[experimental] YCrO3 (orthorhombic perovskite): magnetic order = antiferromagnetic
[experimental] Mn3Si (spin density wave): magnetic order = antiferromagnetic
[experimental] Sr(Cu0.96Zn0.04)2O3: magnetic order = antiferromagnetic
[experimental] La2NiO4 (Cmce, orthorhombic Cmca, oxygen excess about 0): magnetic order = antiferromagnetic
[experimental] MnGeN2 (cation-ordered): magnetic order = antiferromagnetic
[experimental] MnS2 (Pa-3, pyrite, third type (AF3) ordering): magnetic order = antiferromagnetic
[experimental] MnO (cubic (fcc)): magnetic order = antiferromagnetic
[experimental] BaFe2As2 (Fmmm, orthorhombic, spin density wave): magnetic order = antiferromagnetic
[experimental] NpC (changes to antiferromagnetic type I above Tc): magnetic order = ferromagnetic
[experimental] Ho (P63/mmc, hcp, conical, net moment along c): magnetic order = ferromagnetic
[experimental] NdMo6S8 (R-3, Chevrel phase, rhombohedral): magnetic order = antiferromagnetic
[experimental] Fe0.55Mg0.45Cl2 (some spins freeze into glassy state below 3 K): magnetic order = antiferromagnetic
[experimental] Tb3Fe5O12 (Ia-3d, garnet, non-collinear umbrella structure at liquid-helium temperatures): magnetic order = ferrimagnetic
[experimental] La0.7Ba0.2Ag0.1MnO3 (powder, rhombohedral perovskite): magnetic order = ferromagnetic
[experimental] DyAlO3 (distorted perovskite): magnetic order = antiferromagnetic
[experimental] Fe7Se8 (hexagonal 3C): magnetic order = ferrimagnetic
[experimental] GdFeAl (P63/mmc, MgZn2 type): magnetic order = ferromagnetic
[experimental] Ni0.9941Co0.0059 (powder): magnetic order = ferromagnetic
[experimental] USb (Fm-3m, NaCl type): magnetic order = antiferromagnetic
[experimental] Fe4N (Pm-3m, γ′ antiperovskite, 298 K): magnetic order = ferromagnetic
[experimental] Mn3GaN (Pm-3m, cubic antiperovskite, noncollinear triangular order in (111) planes): magnetic order = antiferromagnetic
[experimental] Y0.15Ca0.85MnO3: magnetic order = antiferromagnetic
[experimental] Pr0.7Ca0.3MnO3 (perovskite, zero field; ferromagnetic metal above 3-6 T, 4.2 K): magnetic order = antiferromagnetic
[experimental] Cr0.994Os0.006: magnetic order = antiferromagnetic
[experimental] YMnO3 (orthorhombic, E-type collinear order): magnetic order = antiferromagnetic
[experimental] GdBa2Cu3O7 (oxygen content 7-x, x not stated; rare-earth moments): magnetic order = antiferromagnetic
[experimental] GdCrO3 (Cr sublattice, with weak ferromagnetism): magnetic order = antiferromagnetic
[experimental] DyNiC2 (Amm2, CeNiC2 type): magnetic order = antiferromagnetic
[experimental] EuAl2 (Fd-3m, C15): magnetic order = antiferromagnetic
[experimental] NdMnO3 (with weak parasitic ferromagnetism): magnetic order = antiferromagnetic
[experimental] La0.65Sr0.35MnO3 (perovskite, half-metallic): magnetic order = ferromagnetic
[experimental] FeBO3 (easy-plane, with Dzyaloshinskii field): magnetic order = antiferromagnetic